When Ti (573 K) is measured, the thermal conductivity is 17 W/(m K). When NaCo2O4 (ceramic, 576 K) is measured, the thermal conductivity is 1.3 W/(m K). When Ti (273 K) is measured, the thermal conductivity is 22 W/(m K). Researchers measured C (graphite, approximate, in the basal plane, 300 K) and found that its thermal conductivity is 2000 W/(m K). Researchers measured BeO (ceramic, 298 K) and found that its thermal conductivity is 265 W/(m K). Researchers measured Zn0.995Ga0.005O (ceramic, high energy wet milled powder, 300 K) and found that its thermal conductivity is 26.9 W/(m K). Researchers measured Cu (commercial copper wire) and found that its thermal conductivity is 390 W/(m K). When TiO2 (ceramic, 0% porosity, 1473 K) is measured, the thermal conductivity is 3.3 W/(m K). When ThB4 (approximate value, 2003 K) is measured, the thermal conductivity is 41 W/(m K). Researchers measured Al2O3 (ceramic, 99.9% alumina, 3.96 g/cm3, 293 K) and found that its thermal conductivity is 38.9 W/(m K). Researchers measured ZrSiO4 (ceramic, zircon, sintered, 5-15% porosity, 373 K) and found that its thermal conductivity is 6.28 W/(m K). When Sm (polycrystal, 373.2 K) is measured, the thermal conductivity is 13 W/(m K).